compound, source, core-level binding energy [eV]
"Al (2s, for Al)", experimental, 117.8
"Pr (5p, unsplit, for Pr)", experimental, 23
"Zn (Zn 2p3/2, for Zn)", experimental, 1021.6
"YBa2Cu3O7 (orthorhombic, 3d5/2, for Ba)", experimental, 777.6
"Ga (3d, average of unresolved doublet, for Ga)", experimental, 18
"CuAl0.99Eu0.01O2 (delafossite, Al 2p, C 1s at 284.6 eV, electrospun fibres, for Al)", experimental, 73.54
"B4C (1s, relative to Fermi level, for B)", experimental, 186.7
"Sm2SrAl2O7 (powder, 2p, for Al)", experimental, 73.03
"Fe2O3 (powder, γ, 1s, C 1s at 284.9 eV, sulfate-contaminated commercial pigment, for O)", experimental, 530.2
"Al2O3 (2p, for Al)", experimental, 74
"Tl (4d3/2, for Tl)", experimental, 405.7
"K (3s, relative to vacuum level, for K)", experimental, 36
"Na2SnO3 (3d5/2, for Sn)", experimental, 486.5
"InBr3 (3d, for Br)", experimental, 71.5
"ZrO2 (film, 3d5/2, surface oxide on Zr-C coating with 21 at.% C, for Zr, 298 K)", experimental, 182.3
"Au (4p3/2, for Au)", experimental, 546.5
"Cr2O3 (3s, oxide on oxidized Cr metal, for Cr)", experimental, 78.2
"KAl3Si3O10(OH)2 (muscovite, Si 2p, approximate nominal value, charge compensated in UHV, for Si)", experimental, 102.4
"Ta2O5 (amorphous, film, 4f5/2, as deposited, C 1s at 285.0 eV, for Ta)", experimental, 28.5
"KIO3 (3d5/2, for I)", experimental, 623.9
"K2NaPdF6 (1s, higher of two lines, for F)", experimental, 688.9
"Pt (4f7/2, for Pt)", experimental, 71.3
"CsBr (3d3/2, for Cs)", experimental, 738
"La0.75Sr0.25MnO3 (powder, rhombohedral perovskite, O 1s, lattice O2- peak, C 1s at 284.8 eV, for O)", experimental, 528.98